Values from experiment

Task: give the experimental result for YAl3(BO3)4.
Answer: unit cell a = 9.295 Å

Task: give the experimental result for YB2 (P6/mmm, AlB2 type).
Answer: unit cell a = 3.304 Å, c = 3.846 Å

Task: give the experimental result for Ta2Sn2O7 (Fd-3m, sukulaite).
Answer: unit cell a = 10.57 Å

Task: give the experimental result for ZnGa2Se4 (tetragonal).
Answer: unit cell a = 5.485 Å

Task: give the experimental result for NiS (R3m, powder, millerite).
Answer: unit cell c = 3.16 Å

Task: give the experimental result for AlN (P63mc, wurtzite).
Answer: unit cell a = 3.114 Å

Q: What unit cell has been measured for (PbSe)1(MoSe2)1 (film, misfit layer compound, annealed at 400 C, layer stacking repeat)?
A: c = 12.658 Å.

Task: give the experimental result for (NH4)3VF6 (J2_1 or related).
Answer: unit cell a = 9.06 Å

Q: What unit cell has been measured for Ca2Y8Si6O26 (apatite)?
A: a = 9.34 Å, c = 6.77 Å.

Q: What unit cell has been measured for ZrOsP (P-62m, ordered Fe2P type)?
A: a = 6.46 Å, c = 3.842 Å.

Task: give the experimental result for ErVO3 (orthorhombic).
Answer: unit cell a = 5.262 Å, b = 5.604 Å, c = 7.578 Å

Q: What unit cell has been measured for ZnMn2O4 (tetragonally distorted spinel, face-centred pseudo-cubic cell, 298 K)?
A: c = 9.244 Å.

Task: give the experimental result for Y0.35Th0.65B6 (cubic).
Answer: unit cell a = 4.106 Å

Task: give the experimental result for Be(OH)2 (α, tetragonal).
Answer: unit cell a = 10.88 Å, c = 7.83 Å

Q: What unit cell has been measured for Ce (β, hexagonal)?
A: a = 3.65 Å.

Task: give the experimental result for LiNbO3 (R3c, trigonal R3c, 298 K).
Answer: unit cell a = 5.147 Å, c = 13.856 Å

Q: What unit cell has been measured for CeMg3 (cubic)?
A: a = 7.388 Å.

Task: give the experimental result for SmNi2B2C (I4/mmm, 298 K).
Answer: unit cell a = 3.627 Å

Q: What unit cell has been measured for Ag43.4In42.8Eu13.8 (Pa-3, 2/1 approximant, Tsai-type)?
A: a = 25.35 Å.

Q: What unit cell has been measured for As2NiO4 (P42/mbc, Pb3O4 type)?
A: a = 8.22 Å, c = 5.62 Å.

Q: What unit cell has been measured for Zr4Ni2N (Fd-3m, eta (filled Ti2Ni type))?
A: a = 12.17 Å.

Task: give the experimental result for NH4Cd(NO2)3 (perovskite, cubic or pseudocubic cell).
Answer: unit cell a = 5.355 Å

Task: give the experimental result for Mo2N (β, tetragonal).
Answer: unit cell a = 4.21 Å, c = 8.06 Å

Task: give the experimental result for NaCu(OH)(MoO4).
Answer: unit cell a = 7.726 Å, b = 5.968 Å, c = 9.495 Å

Task: give the experimental result for Pb9As4S15 (R3m, gratonite).
Answer: unit cell a = 17.69 Å, c = 7.83 Å

Q: What unit cell has been measured for PbCO3 (cerussite (aragonite type))?
A: a = 6.152 Å, b = 8.436 Å, c = 5.195 Å.

Q: What unit cell has been measured for Tm(Co0.84Mo0.16)12 (I4/mmm, ThMn12 type)?
A: a = 8.404 Å, c = 4.713 Å.

Q: What unit cell has been measured for SrBi2Ta2O9 (powder, layered perovskite, A2_1am setting)?
A: b = 5.527 Å, c = 25.031 Å.

Task: give the experimental result for NdMn2Ge1.6Si0.4 (powder, 405 K).
Answer: unit cell a = 4.084 Å, c = 10.863 Å

Q: What unit cell has been measured for NpBr3 (β, PuBr3 type)?
A: a = 12.67 Å, b = 4.12 Å, c = 9.17 Å.

Q: What unit cell has been measured for Be2C (cF12)?
A: a = 4.34 Å.

Task: give the experimental result for V3Si (Pm-3n, film, A15, before irradiation).
Answer: unit cell a = 4.727 Å